| composition | isomer shift [mm/s], measured |
|---|---|
| KTaO3 (relative to Ta metal absorber, for Ta, 298 K) | -8.11 |
| SbCl3 (relative to Ca121mSnO3 at 4.2 K, for Sb, 4.2 K) | -14.19 |